{"formula": "Au (film, at 500 nm, evaporated film, 298 K)", "source": "measured", "reflectance [%]": 48}
{"formula": "Cu (at 589.3 nm, 293 K)", "source": "measured", "reflectance [%]": 74.1}
{"formula": "Ag (film, at 600 nm, coated plane mirror, directional-hemispherical)", "source": "measured", "reflectance [%]": 98.6}
{"formula": "Cu (film, at 500 nm)", "source": "measured", "reflectance [%]": 60}
{"formula": "PtAs2 (sperrylite, green light)", "source": "measured", "reflectance [%]": 56.5}
{"formula": "NiSbS (at 650 nm, ullmannite)", "source": "measured", "reflectance [%]": 46.5}
{"formula": "FeO(OH) (Cmc21, at 470 nm, lepidocrocite, γ, maximum over polarisation)", "source": "measured", "reflectance [%]": 18.4}
{"formula": "Cu2S (at 470 nm, chalcocite, polished mineral surface, in air)", "source": "measured", "reflectance [%]": 36}
{"formula": "FeCr2O4 (Fd-3m, at 540 nm, chromite)", "source": "measured", "reflectance [%]": 12}
{"formula": "Cu2S (at 1000 nm, chalcocite, mean over polished natural grains, unpolarised)", "source": "measured", "reflectance [%]": 23.7}
{"formula": "InSb (F-43m, at 302 nm, zincblende)", "source": "measured", "reflectance [%]": 57.9}
{"formula": "Rh (at 750 nm)", "source": "measured", "reflectance [%]": 80}
{"formula": "Cu31S16 (P21/c, at 640 nm, djurleite, R1, lower of two polarisation values)", "source": "measured", "reflectance [%]": 25.7}
{"formula": "TiO2 (P42/mnm, at 546 nm, rutile, in the basal plane)", "source": "measured", "reflectance [%]": 19.8}
{"formula": "Ag (film, at 400 nm, freshly evaporated mirror coating, 293 K)", "source": "measured", "reflectance [%]": 91}
{"formula": "Cu31S16 (P21/c, at 400 nm, djurleite, R1, lower of two polarisation values)", "source": "measured", "reflectance [%]": 34.6}